Laboratory data

In the laboratory, TbCo4B4 (P42/nmc, 298 K) shows a unit cell of a = 5.038 Å, c = 7.03 Å.

According to lab measurements, Cu2SnS3 (monoclinic) has a unit cell of a = 6.653 Å.

In the laboratory, Ni4B3 (orthorhombic, boron-rich side) shows a unit cell of a = 11.973 Å, b = 2.985 Å, c = 6.584 Å.

In the laboratory, RhP3 (skutterudite, 298 K) shows a unit cell of a = 7.995 Å.

According to lab measurements, YCoSn (TiNiSi type) has a unit cell of a = 7.208 Å, b = 4.499 Å, c = 7.503 Å.

According to lab measurements, ZnSnSb2 (I-42d, chalcopyrite) has a unit cell of a = 6.28 Å, c = 12.56 Å.

According to lab measurements, Eu3Al2.667Si13.333O1.667N21.333 (monoclinic, commensurate composite crystal, monoclinic cell) has a unit cell of a = 14.697 Å, b = 9.036 Å, c = 7.468 Å.

In the laboratory, KAlSiO4 (kaliophilite, hexagonal) shows a unit cell of a = 27.06 Å, c = 8.61 Å.

According to lab measurements, Ni6Fe2(OH)16(SO4)(H2O)7 (hydrohonessite) has a unit cell of a = 3.087 Å, c = 33.4 Å.

According to lab measurements, Mn (film, bct, metastable, epitaxial on Ag (100), about 10 layers) has a unit cell of a = 2.89 Å, c = 3.31 Å.

In the laboratory, LaF3 (tysonite, 288 K) shows a unit cell of a = 7.186 Å, c = 7.352 Å.

In the laboratory, AlSCl (orthorhombic) shows a unit cell of a = 8.09 Å, b = 10.52 Å, c = 3.86 Å.